composition & method & transition pressure [GPa] \\
\hline
Fe0.92O (Fm-3m, powder, NaCl-type cubic (B1), to rhombohedral, hydrostatic (neon medium), 400 K) & experiment & 23 \\
BaSiO3 (high-T BaGeO3 type, to BaSiO3(II), approximate) & experiment & 4 \\
HgTe (metallization) & experiment & 8.4 \\
Er (hR24, to mS4) & experiment & 118 \\
CeO2 (Fm-3m, CaF2 type, to α-PbCl2 type, bulk material) & experiment & 31 \\
NaClO3 (IV, to III, 408 K) & experiment & 3.5 \\
InNbO4 (P2/c, wolframite, to post-wolframite structure with eight-fold coordinated cations) & experiment & 11 \\
Ti (polycrystal, ω, to orthorhombic gamma phase; nano-grained (~100 nm), no pressure medium, 298 K) & experiment & 127 \\